Experimental results

In the laboratory, Ni (at 10300 nm, 298 K) shows an extinction coefficient of 38.3.
In the laboratory, InP (at 700 nm) shows an extinction coefficient of 0.198.
In the laboratory, TiO2 (film, at 515 nm, evaporated from TiO, oxygen not ionized, absorption only) shows an extinction coefficient of 0.00075.
In the laboratory, Cu (red light) shows an extinction coefficient of 3.15.
According to lab measurements, Ge (at 124 nm) has an extinction coefficient of 0.86.
According to lab measurements, Be (at 6.7 nm) has an extinction coefficient of 0.0029.
In the laboratory, MgZn2 (at 500 nm) shows an extinction coefficient of 4.5.
In the laboratory, Cr (film, at 582 nm) shows an extinction coefficient of 3.3.